Laboratory data

compound, source, bond length [Å]
"Ho6Co2Ga (Immm, oI36-Ho6Co2Ga type, shortest Co-Co distance, for Co-Co)", experimental, 2.51
"CdS (zincblende or wurtzite, for Cd-S)", experimental, 2.52
"Cs2UO4 (I4/mmm, tetragonal, shorter uranyl bond (2x), for U-O)", experimental, 1.91
"Na2CuF4 (shortest bond of Jahn-Teller distorted octahedron, for Cu-F)", experimental, 1.9
"FeB (Pnma, FeB type, for Fe-Fe)", experimental, 2.72
"Eu2O3 (Mn2O3 type, mean M-O distance, six-coordinate metal, for Eu-O)", experimental, 2.32
"Sr3UO6 (P21, monoclinic, shortest U-O bond, for U-O)", experimental, 1.975
"KBr (NaCl type, for K-Br)", experimental, 3.29
"CaHPO4 (average, for P-O)", experimental, 1.54
"Tl2(Ba0.85Sr0.15)2Ca2Cu3O9.73 (I4/mmm, powder, Cu1-O1 in-plane, Tl site about 10% deficient, for Cu-O)", experimental, 1.9245
"OsP2 (Pnnm, marcasite/loellingite type, four of the six cation-anion bonds, for Os-P, 298 K)", experimental, 2.376
"MnS (γ, wurtzite, for Mn-S)", experimental, 2.41
"C (amorphous, film, ta-C, for C-C)", experimental, 1.52
"UO2(NO3)2(H2O)6 (water 3, H2, for O-H)", experimental, 0.87
"Xe (solid, bulk solid, for Xe-Xe)", experimental, 4.37
"K(UO2)(AsO4)(H2O)3 (abernathyite, shorter uranyl bond, for U-O)", experimental, 1.7
"ThMn12 (I4/mmm, ThMn12 type, for Mn-Mn)", experimental, 2.42
"Rb2PbCl6 (cubic, for Pb-Cl)", experimental, 2.5
"VOSO4 (Pnma, short axial V=O bond, for V-O)", experimental, 1.594
"Co(NH3)5(NCS)Cl2 (N-bonded thiocyanate isomer, Co to thiocyanate N, for Co-N)", experimental, 1.9
"NaHSO4 (α, disordered-H tetrahedra, O with half acceptor function, for S-O)", experimental, 1.456
"BaIrO3 (C2/m, 5H, Ir2-Ir3 within face-sharing dimer, for Ir-Ir, 298 K)", experimental, 2.735
"ThAl (C2221, ThAl type, for Th-Al)", experimental, 3.22
NiAsS (for Ni-S), experimental, 2.34